RhAsS
Band gap: 1.2 eV

Mg₃As₂
Band gap: 2.6 eV